Band gap
- La5Rh4: 0 eV
- LuRh2: 0 eV